Measured properties

[measured] K0.48Na0.52NbO3 (at 1 kHz, approximate): static permittivity = 600